Researchers measured Al2O3 (R-3c, corundum (sapphire)) and found that its unit cell is a = 4.748 Å, c = 12.99 Å.
Researchers measured CaRh4Sb10.2Sn1.8 (Im-3, filled skutterudite) and found that its unit cell is a = 9.271 Å.
Researchers measured ZrTb2Se5 (orthorhombic) and found that its unit cell is a = 12.02 Å, b = 7.604 Å, c = 8.138 Å.
When Li2In2SiSe6 (monoclinic) is measured, the unit cell is a = 12.621 Å, b = 7.379 Å, c = 12.58 Å.
When Ni3Nb (orthorhombic) is measured, the unit cell is a = 5.116 Å, b = 4.565 Å, c = 4.258 Å.
When KCrF4 (orthorhombic, 298 K) is measured, the unit cell is a = 15.76 Å, b = 7.43 Å, c = 18.38 Å.
Researchers measured ZrB2 (hexagonal) and found that its unit cell is a = 3.156 Å, c = 3.537 Å.
Researchers measured ZrC0.965 (ceramic) and found that its unit cell is a = 4.699 Å.
Researchers measured YbRu2 (P63/mmc, MgZn2 type (C14)) and found that its unit cell is a = 5.223 Å, c = 8.753 Å.
Researchers measured K (Im-3m, bcc, 40 K) and found that its unit cell is a = 5.247 Å.
When CuEr5Pb3S11 (orthorhombic) is measured, the unit cell is a = 3.933 Å, b = 13.004 Å.
When AuZn (Pm-3m, β, CsCl type) is measured, the unit cell is a = 3.148 Å.
When Pb10(VO4)6F2 (apatite) is measured, the unit cell is a = 10.11 Å.
When La0.8Ca0.2Cr0.9Co0.1O3 (powder, orthorhombic perovskite) is measured, the unit cell is a = 5.517 Å, b = 7.792 Å, c = 5.551 Å.
Researchers measured WBe20 (Fd-3m) and found that its unit cell is a = 11.64 Å.
When CaVO3 (orthorhombic perovskite) is measured, the unit cell is a = 5.326 Å, b = 7.547 Å, c = 5.352 Å.
Researchers measured La1.85Sr0.15Cu0.95Ni0.05O4 (I4/mmm, tetragonal K2NiF4 type, 298 K) and found that its unit cell is a = 3.776 Å, c = 13.208 Å.
When Ca0.1Sr0.9F2 (298 K) is measured, the unit cell is a = 5.765 Å.
Researchers measured Ho(OH)2Cl (1s monoclinic) and found that its unit cell is a = 6.14 Å.
When Fe3GeC0.45 (face-centered cubic T3BCx carbide) is measured, the unit cell is a = 3.65 Å.
When NaMnF4(H2O)3 (C2/c setting, 298 K) is measured, the unit cell is a = 16.381 Å, b = 6.676 Å, c = 11.303 Å.
When Mn (β, cubic) is measured, the unit cell is a = 6.29 Å.
Researchers measured Eu4P2Se (I-43d, anti-Th3P4 type) and found that its unit cell is a = 9.126 Å.
When Al (Fm-3m, fcc) is measured, the unit cell is a = 4.1 Å.
When YbSi (TlI type) is measured, the unit cell is a = 4.19 Å, b = 10.35 Å, c = 3.77 Å.
Researchers measured Al3C2B48 (orthorhombic, c = 10.16 A modification, twinned low-temperature form) and found that its unit cell is a = 6.17 Å, b = 12.63 Å, c = 10.16 Å.
Researchers measured TaCr2 (Fd-3m, C15) and found that its unit cell is a = 6.95 Å.
When SrZrO3 (orthorhombic perovskite type) is measured, the unit cell is a = 5.792 Å, b = 8.189 Å, c = 5.818 Å.
Researchers measured MoN0.4 (powder, β) and found that its unit cell is a = 4.2 Å, c = 8.01 Å.
Researchers measured BiTeBr (CdI2 type (C6)) and found that its unit cell is a = 4.23 Å.
When Nd (Im-3m, β, bcc, phase stable above 863 C) is measured, the unit cell is a = 4.13 Å.
Researchers measured Gd5Si4 (powder, Pearson-VII peak shape, final refinement) and found that its unit cell is a = 7.488 Å, b = 14.75 Å, c = 7.75 Å.